Values from experiment

BiI3 was studied experimentally, and its heat of fusion equals 39.1 kJ/mol.
As measured, ThCl4 is found to have a heat of fusion of 61.46 kJ/mol.
As measured, SnTe is found to have a heat of fusion of 33.5 kJ/mol.
H2Te was studied experimentally, and its heat of fusion equals 4.2 kJ/mol.
As measured, MgF2 is found to have a heat of fusion of 55.02 kJ/mol.
GaAs (cubic) was studied experimentally, and its heat of fusion equals 87.9 kJ/mol.
As measured, Pu (I) is found to have a heat of fusion of 2.85 kJ/mol.
RbBF4 was studied experimentally, and its heat of fusion equals 19.6 kJ/mol.